Reported measurements

formula, source, refractive index
"MnCO3 (at 589 nm, rhodochrosite, in the basal plane)", measured, 1.814
"Ta2O5 (film, at 550 nm, substrate at 523 K)", measured, 2.1
"LiBr (at 589 nm, cubic, 298 K)", measured, 1.783
Ni(NO3)2(H2O)6 (least principal value), measured, 1.47
"Si3N4 (amorphous, at 206.6 nm, noncrystalline)", measured, 2.541
"(NH4)2SO4 (mascagnite, biaxial crystal)", measured, 1.523
"Al2(SO4)3(H2O)18 (at 589 nm, alunogenite, greatest principal value)", measured, 1.483
"Al2O3 (R-3c, at 589 nm, corundum, along c)", measured, 1.762